Measured properties

- In2Te3 (film): longitudinal speed of sound (measured) 2.6 km/s
- Mg2SiO4 (polycrystal, β, 298 K): longitudinal speed of sound (measured) 9.55 km/s
- NaCl (Fm-3m, rock salt, X cut, along [100]): longitudinal speed of sound (measured) 4.78 km/s
- AlN (P63mc, wurtzite, derived from elastic constants, along [100]): longitudinal speed of sound (measured) 11.27 km/s
- Ag (isotropic): longitudinal speed of sound (measured) 3.65 km/s
- NaBi(MoO4)2 (I41/a, scheelite type, along [100]): longitudinal speed of sound (measured) 4.36 km/s
- W (298 K): longitudinal speed of sound (measured) 5.2 km/s
- CdSe: longitudinal speed of sound (measured) 3.63 km/s
- GaAs (along [001], 300 K): longitudinal speed of sound (measured) 4.731 km/s
- Mg3Al2(SiO4)3 (Ia-3d, pyrope (garnet)): longitudinal speed of sound (measured) 8.96 km/s
- Na0.88Ca0.12Al1.12Si2.88O8 (albite): longitudinal speed of sound (measured) 6.63 km/s
- Fe2GeO4 (Fd-3m, polycrystal, spinel, sample density 5.46 g/cm3): longitudinal speed of sound (measured) 7.14 km/s
- K (298 K): longitudinal speed of sound (measured) 2.23 km/s
- Pd64Ni16P20 (amorphous, 298 K): longitudinal speed of sound (measured) 4.56 km/s
- Pb: longitudinal speed of sound (measured) 2.07 km/s
- KCl (298 K): longitudinal speed of sound (measured) 3.88 km/s
- TiO2 (P42/mnm, rutile, along c, 293 K): longitudinal speed of sound (measured) 10.94 km/s
- Mg2SiO4 (Fd-3m, ringwoodite, 298 K): longitudinal speed of sound (measured) 9.86 km/s
- NaCl (halite, isotropic average from elastic moduli, 298 K): longitudinal speed of sound (measured) 4.51 km/s
- GaSb (along [110], 293 K): longitudinal speed of sound (measured) 4.381 km/s
- Na0.44Ca0.56Al1.56Si2.44O8 (plagioclase, along [101]): longitudinal speed of sound (measured) 7.38 km/s
- Bi12GeO20 (along [110], 298 K): longitudinal speed of sound (measured) 3.39 km/s
- NaBr (Fm-3m, rock salt, Hill average of single-crystal elastic constants, 295 K): longitudinal speed of sound (measured) 3.355 km/s
- Pr (298 K): longitudinal speed of sound (measured) 2.66 km/s